Laboratory data

Researchers measured InSb (F-43m, zincblende) and found that its exciton binding energy is 0.6 meV.

Researchers measured Si (crystalline) and found that its exciton binding energy is 15 meV.

Researchers measured Mg0.17Zn0.83O (P63mc, film, wurtzite) and found that its exciton binding energy is 50 meV.

Researchers measured Ge (Fd-3m, diamond) and found that its exciton binding energy is 4.12 meV.

When GaSe (Wannier-Mott exciton, from excited states up to n=4) is measured, the exciton binding energy is 20.5 meV.

Researchers measured Re6Se8Cl2 (exfoliated multilayer flakes, about 15 nm thick) and found that its exciton binding energy is 100 meV.

Researchers measured CuCl and found that its exciton binding energy is 200 meV.

When Si is measured, the exciton binding energy is 14.7 meV.